formula	band gap (lab-measured) [eV]
CuAlSe2 (direct, A transition, absorption, 78 K)	2.72
CaTiO3 (powder)	3.5
ZnS	3.57
AlP (F-43m, zincblende, indirect, 0 K)	2.51